Reported measurements

In the laboratory, In0.57Tl0.43 (tunnelling) shows an electron–phonon coupling constant of 0.85.